Experimental results

Task: give the experimental result for Nb0.32Re0.68 (I-43m, α-Mn type (χ phase)).
Answer: superconducting temperature 4.5 K

Task: give the experimental result for Bi (amorphous, film, vapor-quenched at low temperature).
Answer: superconducting temperature 6 K

Task: give the experimental result for Bi2Sr2CaCu2O8 (2212).
Answer: superconducting temperature 95 K

Task: give the experimental result for Y13Ba20Cu33O68 (Pmm2, maximum Tc, oxygen content 68-δ).
Answer: superconducting temperature 89 K